Laboratory data

In the laboratory, Fe (1600 K) shows a thermal conductivity of 0.327 W/(cm K). In the laboratory, SiC (6H, anisotropic) shows a thermal conductivity of 4.89 W/(cm K). In the laboratory, Au (soft, 293 K) shows a thermal conductivity of 3.1 W/(cm K). In the laboratory, AlSb (F-43m, polycrystal, zincblende, 800 K) shows a thermal conductivity of 0.17 W/(cm K).